Reported measurements

MgO ((001) face, thick Ag film, with Ag) | experimental | work of adhesion 0.45 J/m²
Cu (liquid metal, 200 K above melting, no ultrasound, with Sn0.703Pb0.297) | experimental | work of adhesion 0.854 J/m²
SiO2 (liquid metal, in high vacuum, with Au, 1353 K) | experimental | work of adhesion 0.227 J/m²
ThO2 (solid metal, with Ni, 1473 K) | experimental | work of adhesion 1.1 J/m²
CeO1.9 ((111) face, 3.6 nm Ag particles, with Ag, 300 K) | experimental | work of adhesion 2.3 J/m²
C (graphite, liquid alloy, with Cu0.9Ni0.1, 1773 K) | experimental | work of adhesion 0.31 J/m²
MgO ((100) face, solid metal particles, ultrahigh vacuum, with Pd) | experimental | work of adhesion 1.34 J/m²
TiO1.14 (liquid metal, in vacuum, with Cu, 1423 K) | experimental | work of adhesion 1.458 J/m²
MgO (liquid metal, in vacuum, with Fe) | experimental | work of adhesion 1.11 J/m²
BN (cubic, liquid alloy, (Cu + 10 wt.% Sn) + 10 wt.% Ti, in vacuum, with Cu0.817Sn0.049Ti0.134, 1223 K) | experimental | work of adhesion 1.8 J/m²
BN (cubic, liquid metal, in vacuum, with Ag, 1273 K) | experimental | work of adhesion 0.16 J/m²
C ((100) face, diamond, liquid metal, face roughness Ra 0.010 um, with Ag, 1373 K) | experimental | work of adhesion 0.191 J/m²
C (diamond, liquid metal, with Ag, 1273 K) | experimental | work of adhesion 0.45 J/m²
C (Fd-3m, diamond, liquid metal, with Sb, 1273 K) | experimental | work of adhesion 0.18 J/m²
B4C (liquid metal, nonreactive, with Cu, 1373 K) | experimental | work of adhesion 0.38 J/m²
C (diamond, liquid metal, with Cu) | experimental | work of adhesion 0.23 J/m²